When KCl is measured, the zone-centre TO phonon is 138 cm⁻¹.
When InN (P63mc, hexagonal) is measured, the zone-centre TO phonon is 476 cm⁻¹.
When CdS (hexagonal) is measured, the zone-centre TO phonon is 241 cm⁻¹.
Researchers measured LiBr (film) and found that its zone-centre TO phonon is 171 cm⁻¹.
When KI (cubic) is measured, the zone-centre TO phonon is 101 cm⁻¹.
When GaSb (F-43m, zincblende, unstrained, 298 K) is measured, the zone-centre TO phonon is 225.4 cm⁻¹.
When Si (substrate Raman peak) is measured, the zone-centre TO phonon is 520.7 cm⁻¹.
When MgO (950 K) is measured, the zone-centre TO phonon is 382 cm⁻¹.
When KCl is measured, the zone-centre TO phonon is 143.3 cm⁻¹.
Researchers measured AgF (low temperature) and found that its zone-centre TO phonon is 176 cm⁻¹.
When SiC is measured, the zone-centre TO phonon is 790 cm⁻¹.
Researchers measured Pb0.934Sr0.066Se (film, SrSe-like mode) and found that its zone-centre TO phonon is 148.5 cm⁻¹.
Researchers measured BaS and found that its zone-centre TO phonon is 150 cm⁻¹.
When ZnS is measured, the zone-centre TO phonon is 264 cm⁻¹.
When CuBr (zincblende, 40 K) is measured, the zone-centre TO phonon is 135 cm⁻¹.
When InP (300 K) is measured, the zone-centre TO phonon is 304 cm⁻¹.
When ZnO (P63mc, wurtzite, E1) is measured, the zone-centre TO phonon is 407 cm⁻¹.
Researchers measured GaN (F-43m, zincblende) and found that its zone-centre TO phonon is 552 cm⁻¹.
Researchers measured CaF2 (Fm-3m, fluorite, F1u mode) and found that its zone-centre TO phonon is 259 cm⁻¹.
When ZnSe (F-43m, zincblende, bulk sample) is measured, the zone-centre TO phonon is 209 cm⁻¹.
When MgO (Fm-3m, NaCl type) is measured, the zone-centre TO phonon is 401 cm⁻¹.
When UO2 (Fm-3m, fluorite) is measured, the zone-centre TO phonon is 281 cm⁻¹.
Researchers measured GaAs (zincblende) and found that its zone-centre TO phonon is 269 cm⁻¹.
Researchers measured ZnO (P63mc, wurtzite, A1, along c) and found that its zone-centre TO phonon is 377 cm⁻¹.
When Cd0.95Zn0.05Te (main mode of mixed crystal, 293 K) is measured, the zone-centre TO phonon is 140.3 cm⁻¹.
Researchers measured BP (F-43m, sphalerite) and found that its zone-centre TO phonon is 823 cm⁻¹.
When Ga0.52In0.48P (F-43m, film, zincblende, random alloy, weak forbidden peak) is measured, the zone-centre TO phonon is 330 cm⁻¹.
Researchers measured Ge (Fd-3m, diamond, Raman phonon, 300 K) and found that its zone-centre TO phonon is 298 cm⁻¹.
When MnO is measured, the zone-centre TO phonon is 270 cm⁻¹.
When CdSe0.15Te0.85 (F-43m, zincblende, CdSe-like mode, 300 K) is measured, the zone-centre TO phonon is 173 cm⁻¹.
When Hg0.8Cd0.2Te (zinc blende, CdTe-like mode, LO and TO not resolved, p-type, 77 K) is measured, the zone-centre TO phonon is 156 cm⁻¹.
When CoO (rock-salt) is measured, the zone-centre TO phonon is 347 cm⁻¹.